Laboratory data

| compound | diffusion prefactor D0 [cm²/s], lab-measured |
|---|---|
| Co0.299Ni0.701 (chemical interdiffusion, for Ni, 1153 to 1573 K) | 0.14 |
| Al (for Al) | 2 |
| Ag (lattice self-diffusion, for Ag) | 0.9 |
| Mg2NiH0.3 (for H) | 6.7e-05 |
| SiO2 (amorphous, for Ni) | 7.2e-10 |
| Si (amorphous, film, hydrogenated a-Si:H, p-type, 1000 ppm gas-phase boron doping, deuterium tracer, for H, 403 to 573 K) | 0.9 |
| Cu (for Cu, 1123 to 1333 K) | 0.62 |
| NaBr (for Na, 842 to 1033 K) | 0.06 |
| Fe (polycrystal, γ, for Be, 1373 to 1623 K) | 0.1 |
| Si (above 1050 C, for Si) | 1500 |
| Fe0.999998Pb0.000002 (for Fe, 1023 to 1163 K) | 435.6 |
| Ge (interstitial, for Ag, 973 to 1173 K) | 0.044 |